Laboratory data

NaAlSi3O8 (low albite, triclinic; x2 parallel to b, x1 perpendicular to b and c) | experimental | elastic constant C24 -3.9 GPa